nickel cobalt sulphide
Band gap: 0 eV

PrNi5
Band gap: 0 eV